Ag0.67Zn0.33 (α) was studied experimentally, and its vacancy formation energy equals 0.83 eV. As measured, W is found to have a vacancy formation energy of 3.8 eV. Ag (monovacancy, trapping model analysis) was studied experimentally, and its vacancy formation energy equals 1.2 eV. As measured, Cu (Fm-3m, fcc) is found to have a vacancy formation energy of 1.3 eV. As measured, Cu (fcc) is found to have a vacancy formation energy of 1.18 eV. As measured, Cu is found to have a vacancy formation energy of 1.18 eV. As measured, SiC (film, 4H, approximate, from equilibrium Z1/2 (carbon vacancy) concentration, annealed in Ar, for C) is found to have a vacancy formation energy of 5.8 eV. In (monovacancy, for In) was studied experimentally, and its vacancy formation energy equals 0.55 eV. As measured, Al (monovacancy, trapping model analysis) is found to have a vacancy formation energy of 0.67 eV. Ag (fcc) was studied experimentally, and its vacancy formation energy equals 0.99 eV. As measured, Fe (Im-3m, bcc, paramagnetic) is found to have a vacancy formation energy of 1.8 eV. Ag (fcc) was studied experimentally, and its vacancy formation energy equals 1.1 eV. Na (Im-3m, bcc) was studied experimentally, and its vacancy formation energy equals 0.39 eV. Cu (Fm-3m, fcc) was studied experimentally, and its vacancy formation energy equals 1.28 eV. Cd was studied experimentally, and its vacancy formation energy equals 0.39 eV. As measured, Mg (apparent value, linear extrapolation of ideal resistivity) is found to have a vacancy formation energy of 0.81 eV.